Task: give the experimental result for Y3Al5O12 (Ia-3d, garnet).
Answer: Young's modulus 282 GPa

Q: What Young's modulus has been measured for W?
A: 379 GPa.

Q: What Young's modulus has been measured for BN (ceramic, hexagonal, hot-pressed, 97% BN, parallel to molding pressure, 297 K)?
A: 85.22 GPa.

Task: give the experimental result for Ba8Cu5Ge41 (sample density 5.91 g/cm3, 298 K).
Answer: Young's modulus 93 GPa

Q: What Young's modulus has been measured for Si3N4 (ceramic, HIP sintered)?
A: 320 GPa.

Task: give the experimental result for NaCl (polycrystal, 298 K).
Answer: Young's modulus 32.4 GPa

Q: What Young's modulus has been measured for Nb3Sn (polycrystal, A15, layer on composite tape, substrate contribution corrected, 298 K)?
A: 130 GPa.

Task: give the experimental result for ZrO2 (298 K).
Answer: Young's modulus 186 GPa

Q: What Young's modulus has been measured for Ti3Al (DO19)?
A: 145 GPa.

Q: What Young's modulus has been measured for Fe (along [100], 298 K)?
A: 125 GPa.

Task: give the experimental result for Dy.
Answer: Young's modulus 63.08 GPa

Q: What Young's modulus has been measured for W (bcc)?
A: 418 GPa.

Q: What Young's modulus has been measured for Al2O3 (polycrystal, bulk, microcrystalline)?
A: 350 GPa.

Task: give the experimental result for Mg (P63/mmc, hcp, minimum over directions, along 53.75 deg from c).
Answer: Young's modulus 42.86 GPa

Q: What Young's modulus has been measured for Pd (fcc)?
A: 110 GPa.

Task: give the experimental result for Pt (99.9% Pt, 293 K).
Answer: Young's modulus 173 GPa